{"formula": "InP (F-43m, zincblende, approximate, doping below 1e15 cm-3, 300 K)", "source": "lab-measured", "hole mobility [cm²/(V s)]": 180}
{"formula": "CuInSe2 (film, p-type sputtered polycrystalline film, grain size 0.1 um)", "source": "lab-measured", "hole mobility [cm²/(V s)]": 0.4}
{"formula": "GaAs (film, 3e+14 carriers per cm³, p-type, undoped epitaxial layer, 77 K)", "source": "lab-measured", "hole mobility [cm²/(V s)]": 7850}
{"formula": "CuInSe2 (3.5e+17 carriers per cm³, p-type)", "source": "lab-measured", "hole mobility [cm²/(V s)]": 5}
{"formula": "InN (P63mc, wurtzite, 300 K)", "source": "lab-measured", "hole mobility [cm²/(V s)]": 30}
{"formula": "HgI2 (along c, drift, 298 K)", "source": "lab-measured", "hole mobility [cm²/(V s)]": 4}
{"formula": "ZnP2 (P21/c, β, monoclinic, 77 K)", "source": "lab-measured", "hole mobility [cm²/(V s)]": 1000}
{"formula": "GaAs (F-43m, zinc blende, intrinsic or lightly doped, 300 K)", "source": "lab-measured", "hole mobility [cm²/(V s)]": 400}
{"formula": "Ge (2e+15 carriers per cm³, converted to p-type by heat treatment, 1.20 ohm cm, Hall)", "source": "lab-measured", "hole mobility [cm²/(V s)]": 2550}
{"formula": "ZnO (film, 2.2e+17 carriers per cm³, Al-N co-doped p-type, RF magnetron sputtering)", "source": "lab-measured", "hole mobility [cm²/(V s)]": 0.43}
{"formula": "Ge (p-type, Ga-doped, 297 K Hall coefficient 1800 cm3/C, Hall, 297 K)", "source": "lab-measured", "hole mobility [cm²/(V s)]": 2900}
{"formula": "GaAs (film, 8.6e+18 carriers per cm³, p-type, Zn-doped, 1.0 um (111) heteroepitaxial film on sapphire, in the basal plane)", "source": "lab-measured", "hole mobility [cm²/(V s)]": 91}